Reported measurements

## PbTiO3 (ceramic, tetragonal, poled ceramic with small amounts of dopants)
Lab-measured results
piezoelectric coefficient e15: 2.96 C/m²

## (PbMg0.3333Nb0.6667O3)0.67(PbTiO3)0.33 (poled, small signal)
Lab-measured results
piezoelectric coefficient e15: 10.08 C/m²

## PbTiO3 (tetragonal)
Lab-measured results
piezoelectric coefficient e15: 3.92 C/m²

## CdS (P63mc, wurtzite)
Lab-measured results
piezoelectric coefficient e15: -0.2 C/m²

## BaTiO3 (ceramic, poled, transversely isotropic)
Lab-measured results
piezoelectric coefficient e15: 11.4 C/m²

## BaTiO3
Lab-measured results
piezoelectric coefficient e15: 34.2 C/m²

## ZnO (hexagonal)
Lab-measured results
piezoelectric coefficient e15: -0.48 C/m²

## ZnO (Li-doped, high resistivity, 800 C annealed)
Lab-measured results
piezoelectric coefficient e15: -0.48 C/m²

## BaTiO3 (ceramic, poled ceramic, poling along axis 3)
Lab-measured results
piezoelectric coefficient e15: 11.4 C/m²

## Pb(Mg0.2333Nb0.4667Ti0.3)O3
Lab-measured results
piezoelectric coefficient e15: 31.84 C/m²

## ZnO (P63mc, wurtzite)
Lab-measured results
piezoelectric coefficient e15: -0.37 C/m²

## PbTiO3
Lab-measured results
piezoelectric coefficient e15: 4.4 C/m²